composition	bond length (measured) [Å]
SmFeO3 (Pnma, powder, orthorhombic perovskite, Pbnm setting, shortest Fe-O, to O(1), for Fe-O)	2
Po (α, simple cubic, for Po-Po, 283 K)	3.3
Br (orthorhombic, measured below 0 C, for Br-Br)	2.3
SbCl3 (one shortest bond, for Sb-Cl)	2.3
Cr5O12 (Pbcn, Cr(VI)-O tetrahedral, average, for Cr-O)	1.7
Cs6Mo24Se26 (R-3, within Mo(3) triangle, for Mo-Mo)	2.7
CaSb2O6 (P-31m, powder, hexagonal, P-31m, doped with 2 mol% Mn4+, for Sb-O)	2
MgSe (Fm-3m, NaCl type, mean M-X distance, for Mg-Se)	2.7
K2Hg(SCN)4 (monoclinic, for Hg-S)	2.5
InSn2Br5 (shortest of four Sn-X bonds, for Sn-Br)	2.8
HfS2 (CdX2 type (layered), for Hf-S)	2.6
S (R-3, rhombohedral S6 (cyclo-S6), for S-S, 300 K)	2.1